{"formula": "Dy (onset of in-plane helical order)", "source": "experimental", "Néel temperature [K]": 178}